{"formula": "SiO2 (at 198540 nm, quartz, at 1510 GHz)", "source": "experimental", "birefringence": 0.0476}
{"formula": "Al2O3 (R-3c, corundum, visible)", "source": "experimental", "birefringence": 0.008}